Measurements on FeOOH (akaganeite, for Fe, 4.2 K) yield a hyperfine field of 48.71 T. By experiment, one obtains for Y2Co14B (4g site (line at 14.6 MHz), for Y) a hyperfine field of 7 T. Measurements on ZnFe2O4 (spinel, tetrahedral A site, transferred field, approximate, for Zn, 4.2 K) yield a hyperfine field of 1 T. By experiment, one obtains for Fe2O3 (hematite, red pigment in mural fragment, for Fe, 298 K) a hyperfine field of 51.3 T. By experiment, one obtains for Dy2Co7B3 (Co 6i2 site, first of two signals, for Co, 4.2 K) a hyperfine field of 1.59 T. Measurements on CuFe2O4 (powder, tetragonal spinel, B site, for Fe, 298 K) yield a hyperfine field of 50.68 T. Measurements on SmCo3FeB (6i site, for Fe, 298 K) yield a hyperfine field of 15.98 T. By experiment, one obtains for FePS3 (C2/m, monoclinic, for Fe, 5 K) a hyperfine field of 9.7 T. By experiment, one obtains for Tb3Fe5O12 (garnet, octahedral a site, for Fe, 260 K) a hyperfine field of 50.4 T. By experiment, one obtains for Fe2O3 (powder, ε, tetrahedral site Fe4, for Fe, 298 K) a hyperfine field of 26.6 T. By experiment, one obtains for ZrFe2 (larger-field sextet of two, differing in angle between field gradient and magnetisation, before milling, for Fe) a hyperfine field of 19.9 T. Measurements on TbMn6Sn5.46In0.54 (Sn-2d site, moments along c, for Sn, 12 K) yield a hyperfine field of 27.94 T. Measurements on Tm (polycrystal, low temperature, electronic ground state only, rolled foil, for Tm) yield a hyperfine field of 650 T. Measurements on Fe2O3 (maghemite (γ), lower-field of two sextets, for Fe, 77 K) yield a hyperfine field of 52.4 T. By experiment, one obtains for YbAs (Fm-3m, NaCl type, for Yb) a hyperfine field of 87 T. By experiment, one obtains for GdAg (Pm-3m, polycrystal, CsCl type, dilute Ce-140 impurity probe at Gd site, for Ce, 80 K) a hyperfine field of 20 T.